Reported measurements

- USi (298 K): formation enthalpy (lab-measured) -20.2 kcal/mol